Laboratory data

In the laboratory, Mg (P63/mmc, polycrystal, hcp, dynamic) shows a Young's modulus of 44 GPa.
In the laboratory, PbSe (Fm-3m, rock salt) shows a Young's modulus of 65.2 GPa.
According to lab measurements, Ti (polycrystal, commercially pure grade 1/2) has a Young's modulus of 108 GPa.
According to lab measurements, Pt has a Young's modulus of 159 GPa.